Reported measurements

## Bi2WO6 (orthorhombic, 298 K)
Measured results
unit cell: a = 5.46 Å, b = 5.44 Å, c = 16.43 Å